[measured] YBa2Cu3O7 (film, faulted surface layer, electron beam co-evaporated): unit cell = c = 11.68 Å
[measured] ZnIn2Se4 (long-period cell, not the usual tetragonal cell): unit cell = a = 4.045 Å, c = 52.29 Å
[measured] Th2Zn17 (R-3m, Th2Zn17 type): unit cell = a = 9.03 Å, c = 13.2 Å
[measured] XeF4 (monoclinic): unit cell = c = 5.79 Å
[measured] LiAl0.1Co0.9O2 (R-3m, powder, layered α-NaFeO2 type, annealed at 800 °C): unit cell = c = 14.058 Å
[measured] TiBr4 (monoclinic): unit cell = a = 10.17 Å, b = 7.09 Å, c = 10.41 Å
[measured] Mo6Se5I3: unit cell = a = 10.02 Å, c = 10.73 Å
[measured] InLaSe3 (hexagonal): unit cell = a = 6.85 Å, c = 4 Å
[measured] Co2P (anti-PbCl2 type, P-rich limit): unit cell = a = 5.634 Å, b = 3.505 Å, c = 6.601 Å
[measured] TmAs (Fm-3m, NaCl structure): unit cell = a = 5.719 Å
[measured] ZnSO4 (barite type): unit cell = a = 8.588 Å, b = 6.74 Å, c = 4.77 Å
[measured] Ag2ZnSnS4 (pirquitasite): unit cell = a = 5.786 Å, c = 10.829 Å
[measured] Sm3GeO5(OH)3 (monoclinic, unique axis c): unit cell = a = 5.526 Å, b = 6.104 Å, c = 10.328 Å
[measured] ThGeO4 (I41/amd, zircon (β), thermally prepared): unit cell = a = 7.234 Å
[measured] Cu4InYb (F-43m, powder, AuBe5 type): unit cell = a = 7.157 Å
[measured] Ti2TlC (MAX phase): unit cell = a = 3.15 Å, c = 13.98 Å
[measured] CuAl6(PO4)4(OH)8(H2O)4 (turquoise, triclinic): unit cell = a = 7.424 Å, b = 7.62 Å, c = 9.91 Å
[measured] Pb10(VO4)6Cl2 (apatite): unit cell = a = 10.32 Å
[measured] SmZn (Pm-3m, CsCl type, 298 K): unit cell = a = 3.627 Å
[measured] NbZn3 (Pm-3m, Cu3Au type): unit cell = a = 3.932 Å
[measured] CeBrH0.70 (R-3m, ZrCl type): unit cell = a = 4.064 Å, c = 29.437 Å
[measured] SrRuO3 (pseudo-cubic, pseudo-cubic cell): unit cell = a = 3.93 Å
[measured] CoSb3 (Im-3, skutterudite): unit cell = a = 9.041 Å
[measured] ZrP2O7 (K6_1 type): unit cell = a = 8.22 Å